[lab-measured] Zr (polycrystal, alpha, for Mo, 873 to 1123 K): diffusion prefactor D0 = 6.22e-08 cm²/s
[lab-measured] Fe3O4 (for Fe): diffusion prefactor D0 = 5.2 cm²/s
[lab-measured] GaP (for Zn): diffusion prefactor D0 = 1 cm²/s
[lab-measured] Si (for He, 1300 to 1600 K): diffusion prefactor D0 = 0.11 cm²/s
[lab-measured] Si (heavily doped p-type, interstitial diffusion, for Cu, 673 to 973 K): diffusion prefactor D0 = 0.0047 cm²/s
[lab-measured] Si (for Fe): diffusion prefactor D0 = 0.0062 cm²/s
[lab-measured] Zn (for Ni, in the basal plane, 563 to 663 K): diffusion prefactor D0 = 0.43 cm²/s
[lab-measured] C (for U, along c, 1673 to 2093 K): diffusion prefactor D0 = 385 cm²/s
[lab-measured] CdTe (for In, 720 to 1300 K): diffusion prefactor D0 = 0.041 cm²/s
[lab-measured] Fe (γ (fcc), for N): diffusion prefactor D0 = 0.91 cm²/s
[lab-measured] V (bcc, monovacancy term of two-exponential fit, for V): diffusion prefactor D0 = 0.014 cm²/s
[lab-measured] Al (0.03 at% Be, for Be, 773 to 908 K): diffusion prefactor D0 = 550 cm²/s